{"formula": "Si (some tabulated values extrapolated from lower temperatures, for Ag, 1473 K)", "source": "measured", "solid solubility [per cm³]": 6e+15}
{"formula": "SiC (for N, 2723 K)", "source": "measured", "solid solubility [per cm³]": 2.6e+20}